K2S | experimental | density 1710 kg/m³
B (P41212, tetragonal (T192)) | experimental | density 2400 kg/m³